Measured properties

composition, source, formation enthalpy [kJ/mol]
"HgS (black, 298 K)", measured, -50.2
Ni(NO3)2(H2O)6, measured, -2212
AuCl (298 K), measured, -35.2
CePt (298 K), measured, -207.6